Experimental results

Researchers measured Sr2Nb10O27 and found that its unit cell is a = 37.15 Å, b = 36.97 Å, c = 3.943 Å.
Researchers measured Mg2TiO4 (Fd-3m, polycrystal, spinel, quenched from 1200 C) and found that its unit cell is a = 8.441 Å.
When Rh2P (Fm-3m, anti-fluorite, 298 K) is measured, the unit cell is a = 5.502 Å.
Researchers measured Ni9Sn2S2 (tetragonal, 173 K) and found that its unit cell is a = 3.671 Å, c = 25.474 Å.